composition	bond length (experimental) [Å]
RbN3 (I4/mcm, for N-N)	1.17
Mo4O10(OH)2 (MoO3 type, shortest of six distances in distorted octahedron, for Mo-O)	1.69